Values from experiment

## Bi4NbO8Cl
Experimental results
band gap: 2.38 eV

## ZnO (P63mc, wurtzite)
Experimental results
band gap: 3.44 eV